Experimental results

According to lab measurements, (NH4)6Sn3S9(H2O)1.3 (monoclinic, 100 K) has a density of 2.2 g/cm³.

According to lab measurements, PbAl2S4 (tetragonal) has a density of 4.1 g/cm³.

According to lab measurements, Pr2(SO4)3(H2O)8 (304.95 K) has a density of 2.9 g/cm³.

According to lab measurements, Mg3Al2N4 (hexagonal) has a density of 3 g/cm³.

In the laboratory, FeI2 (P-3m1, C6) shows a density of 5.3 g/cm³.

According to lab measurements, YbB6 has a density of 5.6 g/cm³.

In the laboratory, Al3Zr (I4/mmm, tetragonal) shows a density of 4.1 g/cm³.

In the laboratory, Ba3Sn2S7 (monoclinic, directly measured density) shows a density of 4.1 g/cm³.

In the laboratory, Ni (given as specific gravity) shows a density of 8.8 g/cm³.

In the laboratory, Cu9S8 (yarrowite, from X-ray cell) shows a density of 4.9 g/cm³.

According to lab measurements, Li3Sb (P63/mmc, α, Na3As type, high-temperature modification) has a density of 3 g/cm³.

According to lab measurements, ZrSiO4 (approximate, 293 K) has a density of 4.5 g/cm³.

In the laboratory, Al (full density reference value, 298 K) shows a density of 2.7 g/cm³.

According to lab measurements, Cs2S5(H2O) (P-1, triclinic) has a density of 2.9 g/cm³.

In the laboratory, FeAsS (P21/c, arsenopyrite type, 298 K) shows a density of 6.2 g/cm³.

In the laboratory, Fe0.912Si0.088 (4.6% Si by weight) shows a density of 7.6 g/cm³.

According to lab measurements, SiO2 (cristobalite) has a density of 2.3 g/cm³.

In the laboratory, LaTe (cubic, theoretical density) shows a density of 6.7 g/cm³.

In the laboratory, Nb (initial density of shock-test samples) shows a density of 8.6 g/cm³.

In the laboratory, Ba(Pr0.5Nb0.5)O3 (perovskite-type) shows a density of 6.4 g/cm³.

In the laboratory, Al4(Si4O10)(OH)8 (kaolinite, average value for the mineral) shows a density of 2.6 g/cm³.

In the laboratory, AgIO4 (tetragonal) shows a density of 5.6 g/cm³.

According to lab measurements, TlGaSn2Se6 (trigonal, calculated from X-ray lattice parameters) has a density of 5.6 g/cm³.

In the laboratory, LiMn2O4 (spinel) shows a density of 4.1 g/cm³.